Measured properties

Mg2SiO4 (Pnma, olivine, bulk density of crystal, 298 K) | lab-measured | density 3.224 g/cm³
Cu2Pd3Se4 (P21/c, jagueite, natural, slightly Ag-bearing) | lab-measured | density 8.02 g/cm³
FeBO3 (trigonal, X-ray density, 298 K) | lab-measured | density 4.28 g/cm³
POF3 (at the melting point) | lab-measured | density 1.7 g/cm³